Reported measurements

## Mo0.8B3 (hexagonal, theoretical density)
Lab-measured results
density: 4.87 g/cm³

## Ge (Fd-3m, diamond, solid at the melting point, 1210 K)
Lab-measured results
density: 5.26 g/cm³

## HgGaTe2 (tetragonal)
Lab-measured results
density: 7.31 g/cm³

## SrCo0.5U0.5O3 (perovskite, from unit-cell volume)
Lab-measured results
density: 6.868 g/cm³

## Ba3Mn6Se(GeSe4)4(H2O)30 (rhombohedral, from X-ray cell, 203 K)
Lab-measured results
density: 3.188 g/cm³

## NbC (Fm-3m, B1 (NaCl))
Lab-measured results
density: 7.79 g/cm³

## NaBe4SbO7 (P63mc, swedenborgite, calculated from lattice constants)
Lab-measured results
density: 4.316 g/cm³

## Na2Ti2Si2O9 (Pbcn, lorenzenite, natural crystal, possible trace La, Ce, Nd)
Lab-measured results
density: 3.44 g/cm³